Laboratory data

formula, source, heat of fusion [kJ/mol]
"Ag (Fm-3m, fcc (A1))", experimental, 11.27
Sb2Se3 (Pnma), experimental, 53.8
"Sn (β, white)", experimental, 7.03
Sr(NO3)2, experimental, 44.56
NaNO3, experimental, 15.3
ICl, experimental, 11.55
La, experimental, 6.21
Ag (cubic), experimental, 11.95
BaCl2, experimental, 16
"CaAl2Si2O8 (P-1, anorthite)", experimental, 123
Se (grey), experimental, 6.7
CaAl4, experimental, 78.659
Tl4SnSe3, experimental, 95
InI3 (monoclinic), experimental, 20.1
Ba(OH)2, experimental, 15
MnSi, experimental, 59.41